formula & method & Young's modulus [GPa] \\
\hline
Pb & experiment & 15.8 \\
SiC (ceramic, pressureless sintered with aids, density 3.08-3.15 g/cm3) & experiment & 400 \\
Gd2Zr2O7 (ceramic, disordered fluorite, pressureless sintered) & experiment & 249.6 \\
Re & experiment & 460.91 \\
ZrC (Fm-3m, NaCl type (B1), porous sample, density 6.118 g/cm3, 298 K) & experiment & 317.8 \\
Au (Fm-3m, fcc) & experiment & 78.6 \\
Au (cold worked) & experiment & 82.7 \\
SiC (ceramic, sintered with 2-3 wt% Al2O3) & experiment & 420 \\
SiO2 (quartz) & experiment & 95.8 \\
Al2O3 (R-3c, alpha, ruby, 0.75% Cr2O3, 1473 K) & experiment & 300 \\
LiKSO4 (from measured elastic compliances, 1/s33, along c) & experiment & 54.05 \\
Au (from single-crystal elastic compliances, along [100], 298 K) & experiment & 42.7 \\
Cu (polycrystal, spark plasma sintered, nanocrystalline, approximate plateau at large depth) & experiment & 110 \\
Al2O3 (polycrystal, α, 99.9% pure fiber, density 3.92 g/cm3) & experiment & 414 \\
BN (ceramic, h-BN, sintered without additives, some residual porosity) & experiment & 41.1 \\
Nb (bcc) & experiment & 105 \\
(Al2O3)9(B2O3)2 (whisker, tensile modulus, along whisker axis) & experiment & 400 \\
Ni76P24 (amorphous, film, in-plane, in the basal plane) & experiment & 100 \\
Al2O3 (sapphire, typical value) & experiment & 400 \\
Si (along [001]) & experiment & 130.2 \\
TaBe12 (1783 K) & experiment & 65.5 \\
Fe (approximate) & experiment & 190 \\
MoBe12 (ceramic, 1144 K) & experiment & 103 \\
Al2O3 (along 45° to c) & experiment & 403 \\